| formula | bond length [Å], lab-measured |
|---|---|
| LaMgAl11O19 (P63/mmc, magnetoplumbite, mean, six-coordinate 4f site, for Al-O) | 1.92 |
| NaNH4SO4(H2O)2 (P212121, lecontite, phase I, S-O(3), shortest S-O, for S-O, 298 K) | 1.452 |
| CaTiO3 (Pnma, orthorhombic perovskite, for Ti-O) | 1.9531 |
| Sb2O4 (β, shortest Sb(III)-O distance, for Sb-O) | 2.032 |
| AlN (P63mc, wurtzite, for Al-N) | 1.897 |
| Rb2Pt(CN)4(FHF)0.36(H2O)1.7 (monoclinic, for Pt-Pt) | 2.89 |
| MnO2 (β, rutile, for Mn-O) | 1.87 |
| InN (P63mc, wurtzite, for In-N) | 2.13 |